IrV2 | measured | superconducting temperature 1.39 K
TmRh4B4 (LuRh4B4 type, oC108) | measured | superconducting temperature 5.4 K
TmBa2Cu3O7 | measured | superconducting temperature 92.5 K
YBa2Cu3O6.5 (approximate, end of 60 K plateau) | measured | superconducting temperature 60 K
Nb3Sn (Pm-3n, polycrystal, A15, 24.8 at.% Sn) | measured | superconducting temperature 17.8 K
Ce2PdIn8 | measured | superconducting temperature 0.68 K
Bi2Sr2Ca2Cu3O10 (film, 2223, polycrystalline film on MgO, minor 2212 phase present) | measured | superconducting temperature 107 K
Pb0.92Mo6S7 (Mo3Se4 type) | measured | superconducting temperature 15.2 K
PrOs4Sb12 (Im-3, filled skutterudite) | measured | superconducting temperature 1.85 K
EuCsFe4As4 (P4/mmm, 1144-type, approximate) | measured | superconducting temperature 36 K
Nb0.6Re0.1Zr0.1Hf0.1Ti0.1 (Im-3m, bcc, zero field) | measured | superconducting temperature 5.16 K
Bi2Cs (Fd-3m, C15, MgCu2 type Laves) | measured | superconducting temperature 4.8 K
NbN | measured | superconducting temperature 16.1 K
MnU6 | measured | superconducting temperature 2.32 K
LiC2 (intercalated under pressure) | measured | superconducting temperature 1.9 K
I2Mo6S6 (PbMo6S8 type) | measured | superconducting temperature 14 K
MoPd (hcp) | measured | superconducting temperature 3.5 K
HgBa2CuO4 (Hg-1201) | measured | superconducting temperature 94 K
K1.5Rb1.5C60 | measured | superconducting temperature 24 K
Tl2Ba2CuO6 (Tl-2201, excess oxygen content near 0) | measured | superconducting temperature 85 K
Nb3Al (Pm-3n, A15, conductor, rapidly quenched then transformed from bcc solid solution, fine grains) | measured | superconducting temperature 17.8 K
TiO (Fm-3m, B1 (NaCl), 15% vacancies on both Ti and O sites) | measured | superconducting temperature 0.7 K
Bi2Sr2CaCu2O8 (film, 2212, zero resistance, film with c = 30.8 A and under 10% 2223 phase, oxygen content not determined) | measured | superconducting temperature 86 K
Pb0.99Bi0.01 (mean free path 49 nm) | measured | superconducting temperature 7.16 K